Experiment gives SiO2 (quartz, z-cut, hypersound at 1 GHz, along c, 140 K) a longitudinal speed of sound of 6.3 km/s.

Experiment gives NaCl (along [110]) a longitudinal speed of sound of 4.46 km/s.

Experiment gives HIO3 (α) a longitudinal speed of sound of 2.4 km/s.

Experiments find that TlBr (298 K) has a longitudinal speed of sound of 2.13 km/s.

Experiment gives Si (along [110], 298 K) a longitudinal speed of sound of 9.101 km/s.

Experiment gives KCl (isotropic average from single-crystal constants, 500 K) a longitudinal speed of sound of 3.75 km/s.

Experiment gives Bi12GeO20 (piezoelectrically excited pure longitudinal mode, along [111]) a longitudinal speed of sound of 3.332 km/s.

Experiment gives NaClO3 (298 K) a longitudinal speed of sound of 4.29 km/s.

Experiments find that InP (F-43m, zincblende, derived from measured stiffnesses and density, along [110], 300 K) has a longitudinal speed of sound of 5.09 km/s.

Experiments find that Fe2GeO4 (Fd-3m, polycrystal, spinel) has a longitudinal speed of sound of 7.06 km/s.

Experiment gives NH4H2PO4 (-42m, along [100]) a longitudinal speed of sound of 6.15 km/s.

Experiment gives CsBr (along [110], 293 K) a longitudinal speed of sound of 2.47 km/s.

Experiments find that ZnO (P63mc, wurtzite, Hill average from single-crystal constants, 293 K) has a longitudinal speed of sound of 6 km/s.

Experiments find that Rb (298 K) has a longitudinal speed of sound of 1.43 km/s.

Experiment gives Y3Ga5O12 (along [100]) a longitudinal speed of sound of 7.08 km/s.

Experiment gives MnO (isotropic average from elastic moduli, 300 K) a longitudinal speed of sound of 6.68 km/s.

Experiments find that Fe has a longitudinal speed of sound of 5.84 km/s.

Experiments find that Pb (cubic, 0 K) has a longitudinal speed of sound of 2.336 km/s.

Experiment gives KCl (Fm-3m, rock salt, Hill average of single-crystal elastic constants, 298 K) a longitudinal speed of sound of 3.947 km/s.

Experiments find that KH2PO4 (298 K) has a longitudinal speed of sound of 4.75 km/s.

Experiment gives Al2O3 (corundum, isotropic polycrystalline average) a longitudinal speed of sound of 10.84 km/s.

Experiments find that C (Fd-3m, diamond, along [100]) has a longitudinal speed of sound of 18 km/s.

Experiments find that Tm has a longitudinal speed of sound of 3.02 km/s.

Experiment gives NaI (cubic, along [100], 298 K) a longitudinal speed of sound of 2.667 km/s.